Researchers measured Mg (for Ce, 823 K) and found that its diffusion coefficient is 2.9e-09 cm²/s.
When Si (for Fe, 1173 K) is measured, the diffusion coefficient is 1.56e-06 cm²/s.
Researchers measured U0.9958Co0.0042 (γ (bcc), self-diffusion of U in dilute U-Co solid solution, for U, 1213.05 K) and found that its diffusion coefficient is 2.85e-08 cm²/s.
When GaAs (unmasked, Ga + 0.01% Zn source, surface Zn 1.3e18 cm-3, for Zn, 1273 K) is measured, the diffusion coefficient is 2.3e-12 cm²/s.
When Si (for Fe, 1429 K) is measured, the diffusion coefficient is 5e-06 cm²/s.
When Mo (bcc, self-diffusion, for Mo, 1873 K) is measured, the diffusion coefficient is 1.5e-13 cm²/s.
Researchers measured Nb (for H, 773 K) and found that its diffusion coefficient is 0.0001 cm²/s.
When Si (for B, 1273 K) is measured, the diffusion coefficient is 3e-14 cm²/s.
Researchers measured LiNi0.33Mn0.33Co0.33O2 (layered, approximate, for Li, 323 K) and found that its diffusion coefficient is 7e-09 cm²/s.
Researchers measured CdTe (approximate value, for P, 1173 K) and found that its diffusion coefficient is 1.2e-10 cm²/s.
When Zr (P63/mmc, α, for Fe, along c, 934 K) is measured, the diffusion coefficient is 3.7e-07 cm²/s.
Researchers measured Fe (fcc, for Cr, 1183 K) and found that its diffusion coefficient is 1.4e-12 cm²/s.
Researchers measured Li3Sb (chemical diffusion coefficient (not self-diffusion), maximum within phase's composition range, for Li, 633 K) and found that its diffusion coefficient is 7e-05 cm²/s.
Researchers measured SiC (for Ga, 2573 K) and found that its diffusion coefficient is 3e-12 cm²/s.
Researchers measured Si (for He, 1500 K) and found that its diffusion coefficient is 2.6e-05 cm²/s.
When Mo0.06U0.94 (γ, intrinsic (partial) coefficient, for Mo, 1223 K) is measured, the diffusion coefficient is 2.1e-09 cm²/s.